formula	density (lab-measured) [g/cm³]
Cu0.706Zn0.294 (given as specific gravity)	8.5
Ni5Fe4S8 (Fm-3m, pentlandite, X-ray density)	5.069
SiO2 (Fe2N type)	4.26
VN0.38 (powder, hexagonal β, 298 K)	5.967
(NaAlSiO4)6(NaNO3)1.86(H2O)1.44 (P3, powder, cancrinite, X-ray density)	2.38
CoCl2(H2O)2 (C2/m)	2.477
Cu2S (P21/c, chalcocite, monoclinic, calculated from the unit cell)	5.77
Na3Mn4.7Te6 (P-3m1, defective La2O3 type, X-ray density)	4.517